formula, source, unit cell
"U2N3 (Ia-3, Mn2O3 type)", measured, a = 10.7 Å
"Th2(PO4)2(HPO4) (powder, orthorhombic, 493 K)", measured, "a = 21.229 Å, b = 6.661 Å, c = 7.031 Å"
"Nd0.5Sr0.35Na0.15MnO3 (polycrystal, orthorhombic perovskite, Pbnm, 300 K)", measured, "a = 5.473 Å, b = 5.429 Å, c = 7.638 Å"
"PdTe2 (P-3m1, powder, Cd(OH)2 type, 293 K)", measured, "a = 4.037 Å, c = 5.126 Å"
"Al70Pd20Mn10 (1/1 cubic approximant, nominal sample composition, annealed at 800 C)", measured, a = 12.4 Å
"(ZrO2)0.8891(Y2O3)0.1109 (cubic, yttria-stabilized)", measured, a = 5.145 Å
"K0.6Li0.4Ta0.5Nb0.5O3 (ceramic, tetragonal, K3Li2Nb5O15 type, doped with 1 mol% Er and 1 mol% Yb)", measured, "a = 12.61 Å, c = 3.904 Å"
"Mg2B2O5 (L, monoclinic)", measured, b = 3.12 Å
"NaMnF3 (powder, distorted perovskite)", measured, c = 5.551 Å
Al4Cu9 (cubic P), measured, a = 8.704 Å
Tc (hex), measured, a = 2.74 Å
"Cs2PtCl6 (powder, cubic)", measured, a = 10.19 Å
KMgCl3(H2O)6 (carnallite), measured, "a = 9.56 Å, b = 16.05 Å, c = 22.56 Å"
"HgBa2CaCu2O6 (oxygen excess, O6+z)", measured, a = 3.86 Å
CuSO4(H2O) (poitevinite), measured, "a = 5.12 Å, b = 5.16 Å, c = 7.535 Å"
Zr3As2 (anti-Sb2S3 type), measured, "a = 10.535 Å, b = 3.719 Å, c = 10.31 Å"
Mn7SiO12 (braunite), measured, c = 18.68 Å
(UO2)3(OH)2(SeO3)2(H2O)5 (haynesite), measured, "a = 8.025 Å, b = 17.43 Å, c = 6.935 Å"
Zr2TlN (MAX phase), measured, "a = 3.3 Å, c = 14.71 Å"
"Bi2Sr2CaCu2O8 (Bi2212, orthorhombic)", measured, "a = 5.408 Å, b = 5.413 Å, c = 30.871 Å"
Ag0.70Pb1.60Bi1.35Sb1.35S6 (staročeskéite), measured, "a = 4.254 Å, b = 13.309 Å, c = 19.625 Å"
NaIO3 (orthorhombic), measured, "a = 5.749 Å, b = 6.399 Å, c = 8.134 Å"
"Nb5Si3 (I4/mcm, β, W5Si3 type (D8m))", measured, "a = 10.02 Å, c = 5.069 Å"
"Ti (Im-3m, β (bcc), high-temperature phase, stable above 1155 K)", measured, a = 3.306 Å